compound & method & melting point [K] \\
\hline
EuTe (Fm-3m) & experiment & 2456 \\
H4P2O7 (form II) & experiment & 347.7 \\
Ga2Te3 & experiment & 1071 \\
Hf (β) & experiment & 2503 \\
Ti (β) & experiment & 1943 \\
Rb (Im-3m, A2 (bcc)) & experiment & 312.65 \\
InS (orthorhombic) & experiment & 965 \\
NiF2 & experiment & 1747 \\